{"formula": "CuCl2 (monoclinic)", "source": "experimental", "melting point [°C]": 598}
{"formula": "YAlO3 (Nd-doped)", "source": "experimental", "melting point [°C]": 1870}